Laboratory data

[measured] GaAs (at 1129 nm, 293 K): refractive index = 3.4639
[measured] GaAs (F-43m, at 632 nm, zincblende): refractive index = 3.86